Laboratory data

Researchers measured GdSi and found that its density is 6.976 g/cm³. Researchers measured Ca2Al2Si3O10(OH)2 (polycrystal, prehnite) and found that its density is 2.88 g/cm³.